The band gap of Cu2ZnGeS4 (orthorhombic) is about 2.1 eV.

Nb2GeC has no band gap: it is a metal.